Sb2Se3 | experimental | heat of fusion 12.85 kcal/mol
CaF2 | experimental | heat of fusion 6.78 kcal/mol
MnSi | experimental | heat of fusion 14.197 kcal/mol
Ne (solid, triple point) | experimental | heat of fusion 0.08 kcal/mol
MoOF4 | experimental | heat of fusion 1 kcal/mol
CsCl | experimental | heat of fusion 4.84 kcal/mol
Si (diamond) | experimental | heat of fusion 11.1 kcal/mol
Al (932 K) | experimental | heat of fusion 2.49 kcal/mol
AsCl3 | experimental | heat of fusion 2.42 kcal/mol
NaF | experimental | heat of fusion 7 kcal/mol
Ce | experimental | heat of fusion 1.238 kcal/mol
Pd | experimental | heat of fusion 3.84 kcal/mol
Al2O3 (α) | experimental | heat of fusion 28 kcal/mol
TlCl | experimental | heat of fusion 3.98 kcal/mol
DyTl3 (Pm-3m, AuCu3 type) | experimental | heat of fusion 14.98 kcal/mol
SO3 (asbestos-like, unstable) | experimental | heat of fusion 2.9 kcal/mol
H2SO4(H2O) | experimental | heat of fusion 4.52 kcal/mol
FeS (gamma) | experimental | heat of fusion 7.52 kcal/mol
Sr(NO3)2 | experimental | heat of fusion 10.5 kcal/mol
CaTiSiO5 | experimental | heat of fusion 29.6 kcal/mol
DyCl3 | experimental | heat of fusion 6.1 kcal/mol
HF (solid) | experimental | heat of fusion 1.09 kcal/mol
Ni | experimental | heat of fusion 4.176 kcal/mol
Zn3As2 | experimental | heat of fusion 37 kcal/mol
Bi3Tl2 | experimental | heat of fusion 8.7 kcal/mol
Ca | experimental | heat of fusion 2.1 kcal/mol
NH4NO3 (solid, high-temperature modification) | experimental | heat of fusion 1.46 kcal/mol
AlBr3 | experimental | heat of fusion 2.69 kcal/mol
HNO3 (solid) | experimental | heat of fusion 2.503 kcal/mol
MgCl2 | experimental | heat of fusion 10 kcal/mol
Ce (SOL-D) | experimental | heat of fusion 1.305 kcal/mol
Pd (Fm-3m, fcc) | experimental | heat of fusion 4.2 kcal/mol